Measured properties

SiO2 (amorphous, fused silica, at 60 Hz, typical value, 298 K) by measurement -> static permittivity 4
La(MgAl11)O19 (hexagonal) by measurement -> static permittivity 14